## CaSiO3 (298 K)
Lab-measured results
formation enthalpy: -1634.9 kJ/mol

## PuO2 (298 K)
Lab-measured results
formation enthalpy: -1058.4 kJ/mol

## Th(NO3)4(H2O)5 (orthorhombic, 298 K)
Lab-measured results
formation enthalpy: -3021.7 kJ/mol

## Cs2SO4 (298 K)
Lab-measured results
formation enthalpy: -1410.2 kJ/mol

## CsOH (298 K)
Lab-measured results
formation enthalpy: -417.2 kJ/mol

## SrWO4 (298 K)
Lab-measured results
formation enthalpy: -1621.3 kJ/mol

## MgCl2
Lab-measured results
formation enthalpy: -639.5 kJ/mol

## PbO (298 K)
Lab-measured results
formation enthalpy: -220.5 kJ/mol

## SrO (298 K)
Lab-measured results
formation enthalpy: -589.1 kJ/mol

## Co(OH)2 (β, 298 K)
Lab-measured results
formation enthalpy: -544.7 kJ/mol

## PbI2 (hexagonal, 298 K)
Lab-measured results
formation enthalpy: -175.3 kJ/mol

## Cs2CrO4 (orthorhombic)
Lab-measured results
formation enthalpy: -1429 kJ/mol